Laboratory data

Researchers measured TiO2 (film, 2p1/2, component in anodic oxide coating on Ti-Ag, for Ti) and found that its core-level binding energy is 464.2 eV.
Researchers measured TiO2 (I41/amd, polycrystal, anatase, 1s, bulk oxide component, nanocrystalline, for O) and found that its core-level binding energy is 530.6 eV.
When ZnS (F-43m, film, zincblende, Zn 2p3/2, for Zn) is measured, the core-level binding energy is 1022.2 eV.
When Ca5(PO4)3OH (powder, hydroxyapatite, 2p3/2, Gd3+ and Pr3+ doped, for P) is measured, the core-level binding energy is 133 eV.
When HfO2 (4p1/2, for Hf) is measured, the core-level binding energy is 437 eV.
When SnF4 (Sn 3d5/2, referenced to Au 4f5/2 at 87.0 eV, for Sn) is measured, the core-level binding energy is 487.2 eV.
When KCl (2p, C 1s = 285.0 eV reference, for Cl) is measured, the core-level binding energy is 198.6 eV.
Researchers measured Al2O3 (γ, O 1s, referenced to C 1s = 284.4 eV, for O) and found that its core-level binding energy is 530.35 eV.
Researchers measured PdF2 (P42/mnm, rutile, 1s, component 2 of 2, for F) and found that its core-level binding energy is 687 eV.
Researchers measured Tb (4s, for Tb) and found that its core-level binding energy is 396 eV.
Researchers measured FeSO4 (S 2p, referenced to C 1s = 285.0 eV, for S) and found that its core-level binding energy is 168.9 eV.
Researchers measured K3Rh(NO2)3Cl3 (3d5/2, for Rh) and found that its core-level binding energy is 310.6 eV.
Researchers measured CdTeO3 (powder, Cd 3d5/2, pressed powder, sputter-cleaned, some reduced to CdTe, for Cd) and found that its core-level binding energy is 405 eV.
When Co (M1, for Co) is measured, the core-level binding energy is 101 eV.
When SnO (3d5/2, for Sn) is measured, the core-level binding energy is 486.8 eV.
Researchers measured Yb2(WO4)3 (4d5/2, for Yb) and found that its core-level binding energy is 188 eV.
When CoO (Co 3p (1/2, 3/2 unresolved), for Co) is measured, the core-level binding energy is 61 eV.
Researchers measured Er (3d5/2, for Er) and found that its core-level binding energy is 1409 eV.
When Ga2O3 (film, β, 1s, for O) is measured, the core-level binding energy is 529.98 eV.
Researchers measured LaFe0.65Co0.35O3 (perovskite, 1s, lower-energy component, for O, 298 K) and found that its core-level binding energy is 528.9 eV.
Researchers measured CaO (2p3/2, for Ca) and found that its core-level binding energy is 347.2 eV.
Researchers measured Na8CeMo12O42 (3d5/2, C 1s = 285 eV, for Mo) and found that its core-level binding energy is 232.7 eV.
Researchers measured AgO (3d5/2, for Ag) and found that its core-level binding energy is 367.6 eV.
When CsI (4d5/2, for I) is measured, the core-level binding energy is 49 eV.